Experimental results

composition & method & refractive index \\
\hline
MgAl2O4 (Fd-3m, at 486 nm, spinel) & experiment & 1.7261 \\
Al2SiO5 (at 589 nm, kyanite, mineral) & experiment & 1.72 \\
Al12(SO4)5(OH)26(H2O)20 (at 589 nm, zaherite, least principal value) & experiment & 1.498 \\
NaNH4SeO4(H2O)2 (at 632.8 nm, phase I, orthorhombic, along b, 296 K) & experiment & 1.4943 \\
K (at 134 nm) & experiment & 0.924 \\
KSiAlO4 (at 589 nm, greatest principal value) & experiment & 1.537 \\
Be2BO3(OH) (at 589 nm, hambergite, greatest principal value) & experiment & 1.629 \\
Ag3AsS3 (at 589 nm, proustite, along c) & experiment & 2.792 \\
Ni (film, at 440 nm, evaporated) & experiment & 1.56 \\
KAl2(AlSi3O10)(OH)2 (at 589 nm, muscovite, natural pink muscovite, minor Fe, Mn, Li, Rb, F, greatest principal value) & experiment & 1.592 \\
MgO (at 589 nm, periclase, cubic mineral) & experiment & 1.74 \\
Sr2AlCO3F5 (at 589 nm, stenonite, middle principal value) & experiment & 1.527 \\
NH4Gd(SO4)2(H2O)4 (n_y of biaxial crystal) & experiment & 1.553 \\
K2SiF6 (at 589 nm, hieratite) & experiment & 1.339 \\
Hg2SiO4 (at 589 nm, greatest principal value) & experiment & 1.95 \\
PbCO3 (at 589 nm, cerussite, greatest principal value) & experiment & 2.07 \\